Measured properties

Researchers measured BaMg(CO3)2 (at 589 nm, norsethite, in the basal plane) and found that its refractive index is 1.694.
When K6Te(MoO4)6(H2O)8 (at 589 nm, middle principal value) is measured, the refractive index is 1.7.
Researchers measured Na2SO4 (at 589 nm, II, greatest principal value) and found that its refractive index is 1.48.
When NbSi2 (P6222, at 12398 nm, C40, in the basal plane) is measured, the refractive index is 8.157.
Researchers measured Ca4Al2(OH)14(H2O)6 (P21, at 589 nm, hydrocalumite, middle principal value) and found that its refractive index is 1.553.
Researchers measured FeO(OH) (at 589 nm, goethite, pure, least principal value) and found that its refractive index is 2.275.
When Pb5(PO4)3Cl (P63/m, at 589 nm, pyromorphite, apatite type, in the basal plane) is measured, the refractive index is 2.06.
Researchers measured Mg3SiO4F2 (Pnma, at 589 nm, norbergite, natural mineral, some OH replacing F, greatest principal value) and found that its refractive index is 1.59.
When C (Fd-3m, at 1000 nm, diamond, 300 K) is measured, the refractive index is 2.4.
Researchers measured Si (Fd-3m, at 6199 nm, diamond cubic) and found that its refractive index is 3.4236.
When (NH4)3HP2O7 (P21/c, at 589 nm, least principal value) is measured, the refractive index is 1.518.
Researchers measured Ca2P2O7 (at 589 nm, in the basal plane) and found that its refractive index is 1.63.
When ZrO2 (film, at 500 nm, electron-beam evaporated) is measured, the refractive index is 2.1.
Researchers measured MgAl(SO4)2F(H2O)18 (at 589 nm, wilcoxite, least principal value) and found that its refractive index is 1.424.
When MgO (at 1014 nm, 297.65 K) is measured, the refractive index is 1.7227.
Researchers measured Tb2O3 (least principal value) and found that its refractive index is 2.04.
When GaP (at 568.7 nm) is measured, the refractive index is 3.411.
Researchers measured SiO2 (amorphous, film) and found that its refractive index is 1.44.
Researchers measured CaSO4(H2O)0.5 (at 589 nm, bassanite, greatest principal value) and found that its refractive index is 1.584.
Researchers measured SiO2 (at 589 nm, keatite, along c, 293 K) and found that its refractive index is 1.513.
When CdGeP2 (at 800 nm, in the basal plane) is measured, the refractive index is 3.4833.
Researchers measured Hg2OCl (at 671 nm, middle principal value) and found that its refractive index is 2.64.
Researchers measured CaHPO4 (at 589 nm, greatest principal value) and found that its refractive index is 1.64.
When BaTiO3 (tetragonal perovskite, along c) is measured, the refractive index is 2.424.